composition	heat of adsorption (experimental) [eV]
W ((110) face, initial adsorption energy, for Rb)	2.6
W (adsorbed and desorbed as positive ion, for K+)	2.4
W (adsorbed and desorbed as positive ion, for Cs+)	1.8
Fe (film, initial value at low coverage, at liquid oxygen and liquid nitrogen temperatures, for N2)	0.43